Measured properties

Q: What unit cell has been measured for LaCu2Si2 (I4/mmm, powder, ThCr2Si2 type, 300 K)?
A: a = 4.152 Å, c = 9.932 Å.

Q: What unit cell has been measured for Cu2BaGeS4 (trigonal)?
A: c = 15.534 Å.